Thorium(IV) phosphide (Th3P4) (E_g = 0.43 eV) is a narrow-gap material.

NbPRh is a metal (E_g = 0 eV).